Experimental results

By experiment, one obtains for Y2C3 (I-43d, Pu2C3 type, prepared at 70 kbar, 1300 C) a unit cell of a = 8.233 Å. Measurements on ErVO4 (I41/amd, ZrSiO4 type) yield a unit cell of a = 7.06 Å, c = 6.24 Å. By experiment, one obtains for Cu2S (high-digenite (I), cubic, 738 K) a unit cell of a = 5.725 Å. Measurements on NH4PF6(NH4F) (P4/nmm, I (tetragonal), C-centred cell setting C4/nmm, 298 K) yield a unit cell of a = 7.88 Å, c = 10.9 Å.